[experimental] PBr5 (Pbcm, shortest P-Br in PBr4+ tetrahedron, for P-Br): bond length = 2.13 Å
[experimental] BaSn5 (P6/mmm, hP6-BaSn5 type, for Sn-Sn, along c): bond length = 2.959 Å
[experimental] Co81P19 (amorphous, mean distance from partial pair distribution, for P-Co): bond length = 2.32 Å
[experimental] Be13Sb (Fm-3c, NaZn13 type, for Be-Be): bond length = 2.13 Å